{"formula": "BaTiSi2O7", "source": "experimental", "melting point [°C]": 1248}
{"formula": "As (rhombohedral, under pressure, sublimes at 613 C at 1 atm)", "source": "experimental", "melting point [°C]": 817}
{"formula": "CaAl4O7 (incongruent)", "source": "experimental", "melting point [°C]": 1765}
{"formula": "Zn (commercially pure)", "source": "experimental", "melting point [°C]": 419}
{"formula": "V2O3", "source": "experimental", "melting point [°C]": 1971}
{"formula": "NH3OHClO4 (solid, endotherm peak, heated at 6 C/min)", "source": "experimental", "melting point [°C]": 96}
{"formula": "NaBO3(H2O)4 (incongruent, dissolves in its own water of hydration)", "source": "experimental", "melting point [°C]": 63}
{"formula": "Pb", "source": "experimental", "melting point [°C]": 322.4}
{"formula": "Nb2O5", "source": "experimental", "melting point [°C]": 1495}
{"formula": "Dy", "source": "experimental", "melting point [°C]": 1390}
{"formula": "SrCl2", "source": "experimental", "melting point [°C]": 874}
{"formula": "EuCl3 (decomposes under 1 atm Ar)", "source": "experimental", "melting point [°C]": 624}